Experimental results

Al2O3 (ceramic, 96% purity) was studied experimentally, and its static permittivity equals 9.5.
Ca5Ta2Ti0.7Zr0.3O12 (ceramic, complex perovskite, at microwave frequency (about 4 GHz)) was studied experimentally, and its static permittivity equals 36.
As measured, Nd0.5Na0.5TiO3 (ceramic, perovskite, at microwave frequency) is found to have a static permittivity of 98.
As measured, (Bi0.51Na0.49)(Sc0.02Ti0.98)O3 (ceramic, poled, free (constant stress), eps33) is found to have a static permittivity of 431.
ZnTe (F-43m, sphalerite, clamped (constant strain)) was studied experimentally, and its static permittivity equals 10.
As measured, Ta2O5 (film) is found to have a static permittivity of 21.
As measured, LiGaO2 (eps11, unclamped, along X) is found to have a static permittivity of 7.2.
NaAlSi2O6(H2O) (analcime, at radio frequencies) was studied experimentally, and its static permittivity equals 5.9.
As measured, BeO (ceramic, 99% beryllia, at 300 MHz) is found to have a static permittivity of 6.7.
As measured, K8Sr42Nb108O316 (polydomain, at 15 kHz, along c, 295 K) is found to have a static permittivity of 1500.
InSb (300 K) was studied experimentally, and its static permittivity equals 17.
PbSO4 (at 1 MHz, 290 to 295 K) was studied experimentally, and its static permittivity equals 14.
As measured, Bi6Zn2Ta4O21 (ceramic, L-BZT, low-temperature β, monoclinic zirconolite type, microwave frequency) is found to have a static permittivity of 66.
SiO2 (amorphous, fused quartz, at 1 kHz) was studied experimentally, and its static permittivity equals 3.8.
Si3N4 (amorphous, film) was studied experimentally, and its static permittivity equals 7.9.
As measured, TlBr (BCC, 300 K) is found to have a static permittivity of 30.
Pb3O4 (P42/mbc, minium, at 400 MHz) was studied experimentally, and its static permittivity equals 18.
As measured, SiO2 (α-quartz, constant strain, along c) is found to have a static permittivity of 4.6.
As measured, PbZr0.52Ti0.48O3 (film, as-deposited at room temperature by aerosol deposition on Cu, unannealed) is found to have a static permittivity of 73.
As measured, BeO (ceramic, 99.5% pure, at 1 kHz) is found to have a static permittivity of 6.7.
GaP (F-43m, zincblende, clamped) was studied experimentally, and its static permittivity equals 12.
Mg2SiO4 (Pnma, olivine) was studied experimentally, and its static permittivity equals 6.
As measured, BN (ceramic, hot-pressed, at 10 GHz, 473 K) is found to have a static permittivity of 4.2.
As measured, La0.5Sr0.5Al0.5Ti0.5O3 (ceramic, at 9.7 GHz) is found to have a static permittivity of 36.